Experimental results

Task: give the experimental result for Fe44Ni56.
Answer: resistivity 35 μΩ cm

Task: give the experimental result for Nd (ideal, residual resistivity subtracted, 295 K).
Answer: resistivity 59 μΩ cm

Q: What resistivity has been measured for AuAl2 (Fm-3m, C1)?
A: 7.9 μΩ cm.

Task: give the experimental result for Ni0.732Fe0.118Cu0.131Mo0.019 (γ, 72 wt% Ni, 14 wt% Cu, 3 wt% Mo alloy).
Answer: resistivity 56 μΩ cm

Q: What resistivity has been measured for Ag (conductivity, 293 K)?
A: 1.6 μΩ cm.

Task: give the experimental result for Nb (bcc, 293 K).
Answer: resistivity 15.6 μΩ cm

Task: give the experimental result for Np (ideal, residual resistivity subtracted, 295 K).
Answer: resistivity 118.5 μΩ cm

Task: give the experimental result for Hg (rhombohedral, along c, 200 K).
Answer: resistivity 14.82 μΩ cm

Q: What resistivity has been measured for Rh (293 K)?
A: 4.77 μΩ cm.

Task: give the experimental result for NiTi (martensite).
Answer: resistivity 75 μΩ cm

Q: What resistivity has been measured for Cu0.932Al0.068 (273 K)?
A: 8.3 μΩ cm.

Task: give the experimental result for Na (bcc, 298 K).
Answer: resistivity 4.9 μΩ cm